compound & method & unit cell \\
\hline
Y(Ru0.7Rh0.3)4B4 (I41/acd, 293 K) & experiment & a = 7.452 Å, c = 14.961 Å \\
Mg6(SO4)(OH)10(H2O)7 (monoclinic, I121 cell setting) & experiment & a = 10.26 Å, b = 6.307 Å, c = 15.138 Å \\
HfCuSi (Co2Si type) & experiment & a = 6.439 Å, c = 7.262 Å \\
BaAl2Si2O8 (P6/mmm, high-hexagonal, 723 K) & experiment & a = 5.31 Å, c = 7.81 Å \\
O (Pm-3n, γ, below -218.79 C) & experiment & a = 6.83 Å \\
MnSb (P63/mmc, NiAs type) & experiment & a = 4.128 Å \\
Sr(Ca0.5Os0.5)O3 (Fm-3m, (NH4)3FeF6 type) & experiment & a = 8.21 Å \\
LiFeAs & experiment & c = 6.364 Å \\
Na2CdGe2S6 (monoclinic) & experiment & b = 12.657 Å \\
CsMnTiOF5 (Fd-3m, powder, RbNiCrF6 type (modified pyrochlore)) & experiment & a = 10.5 Å \\
H2O (P63/mmc, ice) & experiment & a = 4.498 Å, c = 7.338 Å \\
Rb6C60 (powder, bcc) & experiment & a = 11.54 Å \\
OsPS (arsenopyrite type, 298 K) & experiment & c = 5.83 Å \\
As3S5AlCl4 & experiment & a = 6.405 Å, b = 9.775 Å, c = 11.464 Å \\
Ba(Co0.5Re0.5)O3 (Fm-3m, (NH4)3FeF6 type ordered perovskite) & experiment & a = 8.086 Å \\
Zn3N2 (Ia-3, D5_3 (bixbyite type)) & experiment & a = 9.74 Å \\
CaNiBN (tetragonal) & experiment & a = 3.534 Å \\
K(MoO)2(PO4)(P2O7) (triclinic cell) & experiment & a = 8.846 Å, b = 8.846 Å, c = 10.01 Å \\
Ni2As2O7 (powder, β, thortveitite type, β-form, not the room-temperature α-form) & experiment & a = 6.539 Å, b = 8.501 Å, c = 4.744 Å \\
SmCO3 (aragonite) & experiment & a = 8.58 Å, b = 5.97 Å, c = 5.09 Å \\
Ba(Sr0.5U0.5)O3 ((NH4)3FeF6 type) & experiment & a = 8.84 Å \\
UAl2 (Fd-3m, cubic Laves phase (MgCu2 type)) & experiment & a = 7.795 Å \\
EuMo6S8 (R-3, rhombohedral, hexagonal axes) & experiment & c = 11.45 Å \\
Ca4MgB12As2O28(H2O)18 (teruggite) & experiment & a = 15.675 Å \\
Cs2RbAl3F12 & experiment & a = 14.156 Å, c = 19.085 Å \\
Fe75Ge20Nb5 (powder, bcc, nominal composition, as-milled nanocrystalline supersaturated solid solution) & experiment & a = 2.894 Å \\
KGaO2 (Pcab setting) & experiment & a = 11.07 Å, b = 5.51 Å, c = 15.81 Å \\
YBa3Cu4O9 (oxygen content 9-δ) & experiment & a = 3.802 Å, b = 3.885 Å, c = 15.256 Å \\
Ce0.8Nd0.2Al2 & experiment & a = 8.05 Å \\
Ba3MnTa2O9 (ceramic, perovskite) & experiment & a = 5.814 Å, c = 7.156 Å \\
KAlSiO4 (kaliophilite) & experiment & a = 27.011 Å, c = 8.557 Å \\
(NH4)3AlF6 & experiment & a = 8.9 Å \\